Values from experiment

- AgI (polycrystal, precipitated and compressed cylinder, mean of directions, 313 K): linear thermal expansion coefficient (measured) -1.37 10⁻⁶/K